{"formula": "Sn(NCS)4 (against SnO2, for Sn, 80 K)", "source": "measured", "isomer shift [mm/s]": 0.56}
{"formula": "FeOOH (Pnma, goethite, against metallic Fe, very high crystallinity, for Fe, 298 K)", "source": "measured", "isomer shift [mm/s]": 0.37}
{"formula": "In (dilute 119Sn impurity in host metal, relative to alpha-Sn, for Sn, 298 K)", "source": "measured", "isomer shift [mm/s]": 0.96}
{"formula": "Sb2S3 (relative to 121Sb in BaSnO3, for Sb, 80 K)", "source": "measured", "isomer shift [mm/s]": -14.6}